Experimental results

When SiO2 (amorphous, fused silica, Corning 7940, 278 to 308 K) is measured, the linear thermal expansion coefficient is 0.52 10⁻⁶/K. Researchers measured UO2 (particle size 15-20 um, on heating, 300 to 673 K) and found that its linear thermal expansion coefficient is 9.03 10⁻⁶/K. Researchers measured SiC (ceramic, typical value, density 2.85 g/cm3, not fully dense) and found that its linear thermal expansion coefficient is 4.2 10⁻⁶/K. When NiTe (300 K) is measured, the linear thermal expansion coefficient is 15 10⁻⁶/K. Researchers measured Mg (cast, 313 K) and found that its linear thermal expansion coefficient is 26.94 10⁻⁶/K. Researchers measured BeO (ceramic, sintered, bulk density 2.8 g/cm3, 298 to 973 K) and found that its linear thermal expansion coefficient is 8.4 10⁻⁶/K. Researchers measured B4C (ceramic, hot pressed) and found that its linear thermal expansion coefficient is 4.5 10⁻⁶/K. Researchers measured (ZrO2)0.97(Y2O3)0.03 (ceramic, 3 mol% Y2O3, 298 K) and found that its linear thermal expansion coefficient is 9.6 10⁻⁶/K. When Be2SiO4 (R-3, phenacite, along c, 313 K) is measured, the linear thermal expansion coefficient is 3.79 10⁻⁶/K. Researchers measured Ir0.750Os0.127Pt0.123 (polycrystal, composition converted from wt%, 498 K) and found that its linear thermal expansion coefficient is 7 10⁻⁶/K. When GaN (P63mc, wurtzite, mean coefficient, bulk crystal, along a) is measured, the linear thermal expansion coefficient is 4.44 10⁻⁶/K. Researchers measured Si3N4 (ceramic, engineering ceramic, approximate) and found that its linear thermal expansion coefficient is 3.2 10⁻⁶/K.